Measured properties

Researchers measured Ba2La3Ti3NbO15 (ceramic, at 5.85 GHz) and found that its static permittivity is 42.8.